Reported measurements

composition	electron affinity (measured) [eV]
Ge (undoped, 300 K)	4
Si (amorphous, film, hydrogenated)	3.93